Reported measurements

composition & method & melting point [K] \\
\hline
BeI2 & experiment & 761 \\
CaB6 & experiment & 2500 \\
Al2O3 (sapphire) & experiment & 2320 \\
ZnAg(PO3)3 (incongruent) & experiment & 833 \\
Sn & experiment & 505 \\
SnSe2 & experiment & 948 \\
Sb2Se3 (orthorhombic) & experiment & 884 \\
BiSe & experiment & 880 \\
Fe2O3 (R-3c, hematite) & experiment & 1900 \\
LiNbO3 (R3c, congruent composition) & experiment & 1530 \\
P2S5 & experiment & 580 \\
Zn2SiO4 (willemite) & experiment & 1780 \\